Values from experiment

- Ir (Fm-3m, powder, fcc, constant term of expansion linear in T): volume thermal expansion coefficient (measured) 16 10⁻⁶/K
- SiO2 (quartz): volume thermal expansion coefficient (measured) 36.6 10⁻⁶/K
- Ag (572.5 K): volume thermal expansion coefficient (measured) 64 10⁻⁶/K
- H2O (P63/mmc, ice Ih, 213.15 K): volume thermal expansion coefficient (measured) 126 10⁻⁶/K
- PBr3 (90 to 194 K): volume thermal expansion coefficient (measured) 290 10⁻⁶/K
- BaCl2 (Pnma, C23, 293 to 423 K): volume thermal expansion coefficient (measured) 60 10⁻⁶/K
- Zr (α, 473 K): volume thermal expansion coefficient (measured) 21.02 10⁻⁶/K
- Sn (323 K): volume thermal expansion coefficient (measured) 69 10⁻⁶/K